formula, source, unit cell
"TiO2 (I41/amd, powder, anatase, doped with 0.3% V)", experimental, "a = 3.79 Å, c = 9.52 Å"
"NiUO4 (powder, α)", experimental, "a = 4.82 Å, b = 5.19 Å, c = 11.63 Å"
"RuPSe (arsenopyrite type, 298 K)", experimental, b = 5.92 Å
"Na0.424K0.03Ca0.546Al1.546Si2.454O8 (powder, low plagioclase (labradorite), natural crystal)", experimental, "a = 8.18 Å, b = 12.86 Å, c = 7.11 Å"
Co(VO)2(PO4)2(H2O)4 (I4/mmm), experimental, "a = 6.26 Å, c = 13.43 Å"
"Fe (α, 1185 K)", experimental, a = 2.89 Å
"O (α, below -243.3 C)", experimental, "a = 5.4 Å, b = 3.43 Å, c = 5.09 Å"
"ZrB2 (P6/mmm, AlB2 type)", experimental, "a = 3.16 Å, c = 3.52 Å"
"Sb5O7I (P-6, 6HA (from 6MA2), high-temperature phase, above the transition)", experimental, "a = 6.77 Å, c = 38.53 Å"
Nd(OH)3 (P63/m), experimental, "a = 6.42 Å, c = 3.74 Å"
"Fe (Fm-3m, γ (fcc), high-temperature phase, stable 910-1400 C)", experimental, a = 3.64 Å
"NbC0.99 (Fm-3m, B1)", experimental, a = 4.47 Å